Values from experiment

## Al2TiO5
Experimental results
melting point: 1855 °C

## Ag0.597Pd0.403
Experimental results
melting point: 1290 °C

## Tl2S (tetragonal)
Experimental results
melting point: 448.5 °C

## Eu2AlO3N (tetragonal, incongruent)
Experimental results
melting point: 1400 °C

## Sc2Si2O7 (Ce-doped)
Experimental results
melting point: 1860 °C

## AsF5
Experimental results
melting point: -80.3 °C

## UNi5
Experimental results
melting point: 1300 °C

## Ca2Fe2O5
Experimental results
melting point: 1440 °C